- La1.2Ca1.8Mn2O7: Curie temperature (lab-measured) 260 K
- Cr0.264Fe0.736 (approximate): Curie temperature (lab-measured) 870 K
- Pd3Fe (Fm-3m, polycrystal, fcc, atomically disordered, quenched): Curie temperature (lab-measured) 491.3 K
- Mg1.3Fe1.4Ti0.3O4 (Fd-3m, polycrystal, spinel, quenched from 1200 C): Curie temperature (lab-measured) 430 K
- LaFe4As12 (polycrystal, filled skutterudite): Curie temperature (lab-measured) 5.2 K
- SmNi2As2: Curie temperature (lab-measured) 9 K
- CoFe2O4 (Fd-3m, powder, spinel, slowly cooled from 1200 °C): Curie temperature (lab-measured) 798 K
- FeCr2S4 (powder): Curie temperature (lab-measured) 185 K
- Na5Co3F14 (chiolite): Curie temperature (lab-measured) 108 K
- La0.65Ca0.15Na0.2MnO3: Curie temperature (lab-measured) 315 K
- CePtAl2 (Cmcm, polycrystal, MgCuAl2 type): Curie temperature (lab-measured) 2.7 K
- Ba2Co2Fe12O22 (Y-type hexagonal ferrite): Curie temperature (lab-measured) 613 K
- La0.4Ce0.3Sr0.3MnO3: Curie temperature (lab-measured) 310 K
- Mn0.63Zn0.37Fe2.05O4: Curie temperature (lab-measured) 423 K
- Ni1.81Co0.22Mn1.45In0.52 (polycrystal, L21 austenite, austenite phase): Curie temperature (lab-measured) 397 K
- Fe0.9Zn0.1V2O4 (polycrystal, spinel, approximate, in 0.01 T): Curie temperature (lab-measured) 100 K
- Gd0.19Cu0.81 (amorphous, film, approximate, M vs T at 10 kOe): Curie temperature (lab-measured) 40 K
- ErAl2: Curie temperature (lab-measured) 12 K
- Fe0.856Zn0.144 (solid solution): Curie temperature (lab-measured) 957 K
- Fe0.803Al0.197: Curie temperature (lab-measured) 937 K
- Gd1.09Y0.98Tm0.93Ga0.68Fe4.32O12 (film, garnet): Curie temperature (lab-measured) 451 K
- Fe1.85Mn1.15Si (approximate, extrapolated hyperfine field): Curie temperature (lab-measured) 175 K
- ErRh4B4 (primitive tetragonal, re-entrant, superconductivity destroyed on cooling): Curie temperature (lab-measured) 0.98 K
- La0.1Bi0.9MnO3 (film, perovskite, on La2/3Sr1/3MnO3 on SrTiO3(001)): Curie temperature (lab-measured) 95 K